Measured properties

By experiment, one obtains for BAs (cubic, no detectable defects, 298 K) a thermal conductivity of 1300 W/(m K).
Measurements on TiC0.96 (lattice part, 298 K) yield a thermal conductivity of 7.05 W/(m K).
By experiment, one obtains for C (polycrystal, graphite, fired graphite, 293 K) a thermal conductivity of 140 W/(m K).
By experiment, one obtains for ZrO2 (ceramic, 1673 K) a thermal conductivity of 2.7 W/(m K).
Measurements on SiC (6H, semi-insulating, along c, 300 K) yield a thermal conductivity of 273 W/(m K).
By experiment, one obtains for Si3N4 (ceramic, β, hot-pressed without additives, over 98% dense, 500 K) a thermal conductivity of 26 W/(m K).
By experiment, one obtains for In (200 K) a thermal conductivity of 89.7 W/(m K).
Measurements on WC (ceramic, approximate, dense, depends on metal/carbon ratio, 1273 K) yield a thermal conductivity of 45 W/(m K).
Measurements on MnB yield a thermal conductivity of 7.7 W/(m K).
Measurements on W (200 K) yield a thermal conductivity of 180 W/(m K).
By experiment, one obtains for Al2SiO4F2 (topaz, along b, 298 K) a thermal conductivity of 22.3 W/(m K).
Measurements on Mo (673 K) yield a thermal conductivity of 109.1 W/(m K).